formula, source, electron mobility [cm²/(V s)]
"GaAs (film, 9.5e+14 carriers per cm³, n-type epitaxial layer, 3 kG, Hall, 300 K)", experimental, 6900
"GaN (4e+16 carriers per cm³, undoped, n-type, 77 K)", experimental, 1500
"Si (Fd-3m, diamond cubic, drift)", experimental, 1600
"SiC (P63mc, film, 6H, high-purity epilayer, from cyclotron resonance, in the basal plane, 6 K)", experimental, 110000
"GaN (film, 1.4e+17 carriers per cm³, n-type, unintentionally doped, 40 um thick HVPE film, Hall, 293 K)", experimental, 768
"InP (9.3e+12 carriers per cm³, undoped, annealed, conductive, Hall)", experimental, 4510
"GaAs (film, 9.4e+14 carriers per cm³, n-type, unintentionally doped, (111) epitaxial 30 um film on flux spinel, contaminated by substrate impurities, Hall)", experimental, 740
"SiC (R3m, 15R, n-type)", experimental, 500
"In2O3 (film, 2e+20 carriers per cm³, Ce and H co-doped, 100 nm film, reactive plasma deposition)", experimental, 141
"InP (1e+16 carriers per cm³, n-type, undoped solution-grown platelets, highest value, 300 K)", experimental, 4450
"GaN (P63mc, film, 2e+16 carriers per cm³, wurtzite, approximate, MOCVD epilayer on c-plane sapphire, 298 K)", experimental, 350
"Bi2Te3 (film, 1e+20 carriers per cm³, layered-smooth PLD film, 298 K)", experimental, 91
"ZnO (film, 7.8e+19 carriers per cm³, F-doped, 3 at.% F in spray solution, hydrogen annealed)", experimental, 14
"SnS2 (film, 2e+17 carriers per cm³, hexagonal)", experimental, 52
"Sn (Fd-3m, α (grey tin), from measured T^-3/2 law, 298 K)", experimental, 2300
"Ge (doping 1e16 cm-3, 300 K)", experimental, 3500
"SnO2 (film, 3e+20 carriers per cm³, magnetron sputtered, n-type)", experimental, 13
"ZnO (film, undoped Zn-polar layer on c-plane sapphire, approximate value, Hall, 298 K)", experimental, 100
"Al0.2Ga0.8N (film, 1.1e+19 carriers per cm³, undoped, n-type, before hydrogen plasma treatment)", experimental, 2.2
"SiC (F-43m, film, 1.9e+18 carriers per cm³, 3C, n-type, N-doped epilayer, Hall)", experimental, 308
CuO (293 K), experimental, 0.26
"SnO2 (P42/mnm, cassiterite, lattice mobility)", experimental, 255
"GaN (P63mc, 1e+19 carriers per cm³, wurtzite, approximate, doping about 1e19 cm-3, 300 K)", experimental, 180
"GaAs (1.5e+17 carriers per cm³, n-type, not deliberately doped, 298 K)", experimental, 2400
"GaAs (n-type, doped to the 10^17 level)", experimental, 4300
C (diamond), experimental, 2800
"Ga2O3 (C2/m, 7.7e+16 carriers per cm³, β, undoped, floating-zone-grown, Hall, 298 K)", experimental, 172
"ZnO (ceramic, sintered)", experimental, 50